By experiment, one obtains for La2O3 (Ia-3, powder, cubic, minority phase in V-Fe-Ti-Cr-La alloy, 3 at% La, 298 K) a unit cell of a = 11.33 Å.

By experiment, one obtains for LuRh4B4 (orthorhombic LuRh4B4 type) a unit cell of a = 7.41 Å, b = 22.26 Å, c = 7.44 Å.

By experiment, one obtains for Cu0.37Zn0.63 (I-43m, γ, D8_2, 293 K) a unit cell of a = 8.85 Å.

By experiment, one obtains for Mo2Ni3P (P63/mmc, MgZn2 type) a unit cell of a = 4.69 Å, c = 7.6 Å.